| compound | melting point [°C], experimental |
|---|---|
| NiCl2 (R-3m) | 1031 |
| Ta | 3017 |
| LiF | 849 |
| Te (hexagonal-rhombohedral) | 450 |